By experiment, one obtains for Na2S (298 K) a formation enthalpy of -92.4 kcal/mol.
By experiment, one obtains for CaH2 (distorted PbCl2 type) a formation enthalpy of -41.65 kcal/mol.
By experiment, one obtains for Cr7C3 (298 K) a formation enthalpy of -38.7 kcal/mol.
By experiment, one obtains for LiBO2 (298 K) a formation enthalpy of -243.4 kcal/mol.
Measurements on Cd3P2 (298 K) yield a formation enthalpy of -27.4 kcal/mol.
By experiment, one obtains for AgI(NH3)3 a formation enthalpy of -72 kcal/mol.
Measurements on UO2Cl2 (298 K) yield a formation enthalpy of -297 kcal/mol.
Measurements on Sb2S3 (black form; from rhombic S) yield a formation enthalpy of -38.2 kcal/mol.